Ga0.471In0.529P (film, CuPt-type ordered, direct; partially ordered regions of epilayer, very low excitation density, photoluminescence) | lab-measured | band gap 1.89 eV
CdTe (F-43m, sphalerite) | lab-measured | band gap 1.45 eV
CsSnIBr2 | lab-measured | band gap 1.65 eV
KPbBiSe3 (cubic) | lab-measured | band gap 0.58 eV
Cu3AsS4 (298 K) | lab-measured | band gap 1.24 eV
SiC (R3m, 33R) | lab-measured | band gap 3.0 eV
ZnTe (F-43m, direct) | lab-measured | band gap 2.39 eV
GaAs (F-43m, zincblende, approximate value) | lab-measured | band gap 1.4 eV
EuTe | lab-measured | band gap 2.0 eV
WS2 (monolayer, direct) | lab-measured | band gap 2.38 eV
Xe (solid, exciton absorption series limit, 4.2 K) | lab-measured | band gap 9.32 eV
KPbBi3Se6 (hexagonal) | lab-measured | band gap 0.3 eV
LiGaGe2Se6 (Fdd2) | lab-measured | band gap 2.64 eV
GaAs (direct, 298 K) | lab-measured | band gap 1.44 eV
Al0.03Ga0.97As (film) | lab-measured | band gap 1.47 eV
Si (Fd-3m, diamond, indirect, thermal gap, 77 K) | lab-measured | band gap 1.15 eV
Ag2S (P21/c, monoclinic, approximate value, 298 K) | lab-measured | band gap 1.0 eV
CdSe (bulk) | lab-measured | band gap 1.67 eV
AlSb (F-43m, zincblende, indirect, excitonic gap, modulation spectroscopy, 300 K) | lab-measured | band gap 1.61 eV
BiOI (P4/nmm, matlockite (PbFCl type), indirect) | lab-measured | band gap 1.89 eV
Zn0.66Cd0.34Se0.93Te0.07 (film, low temperature, epitaxial layer, photocurrent spectra) | lab-measured | band gap 2.24 eV
Cu2S (Aem2, α) | lab-measured | band gap 1.3 eV
SiC (F-43m, 3C, indirect, exciton binding energy included, 4 K) | lab-measured | band gap 2.42 eV
GaAs (F-43m, zincblende, low-temperature data where available) | lab-measured | band gap 1.52 eV
ZnIn2Te4 (indirect, unpolarized reflection, 300 K) | lab-measured | band gap 1.35 eV
PbCl2 (Pnma, orthorhombic, 298 K) | lab-measured | band gap 4.88 eV
P (black, 0 K) | lab-measured | band gap 0.33 eV
C (Fd-3m, diamond, minimum gap) | lab-measured | band gap 5.48 eV
Bi4NbO8Cl | lab-measured | band gap 2.38 eV
InAs (direct, 77 K) | lab-measured | band gap 0.4 eV
ZnS (F-43m, zincblende) | lab-measured | band gap 3.64 eV
Fe2O3 (rhombohedral) | lab-measured | band gap 2.1 eV